| compound | standard entropy [J/(mol K)], measured |
|---|---|
| MgBr2 (trigonal) | 123 |
| Ca(IO3)2(H2O)6 | 452 |
| Fe (298 K) | 27 |
| MgSO4 (298 K) | 95 |
| ZnO (zincite, 298 K) | 44 |
| NiSO4(H2O)6 (α, tetragonal, green) | 334 |
| FeSiO3 (ferrosilite, 298 K) | 96 |
| La2WO6 | 192 |
| Na2SO4(H2O)10 (includes residual entropy at 0 K, 298.15 K) | 592 |
| Mg3Si4O10(OH)2 (talc, 298 K) | 261 |
| Ca10(PO4)6F2 (fluoroapatite, 298 K) | 776 |
| Y (298 K) | 44 |
| CdSO4 (orthorhombic, 298 K) | 123 |
| C (Fd-3m, diamond, 298 K) | 2.4 |
| As (298 K) | 36 |
| As2S3 (298 K) | 164 |
| NaCl (298.15 K) | 72 |
| Ag2Se (α, second law, from vapour pressures at 1070-1170 K, 298 K) | 153 |
| ICl3 (298 K) | 172 |
| Fe2Ti (hexagonal, 298 K) | 74 |
| SnBr2 | 146 |
| AsS (realgar (α), 298 K) | 62 |
| NH4NO3 (solid, 298 K) | 151 |
| BaMoO4 (tetragonal, 298 K) | 147 |